Reported measurements

Experiment gives CoGa0.25Al1.75O4 (Fd-3m, spinel, quenched from 1073 K) a unit cell of a = 8.13 Å. Experiments find that Cu2S (P63/mmc, high-temperature hexagonal, 425 K) has a unit cell of a = 3.96 Å, c = 6.72 Å.